Q: What magnetic anisotropy constant has been measured for Fe0.5Co0.5 (K1; composition in %, 293 K)?
A: -0.0068 MJ/m³.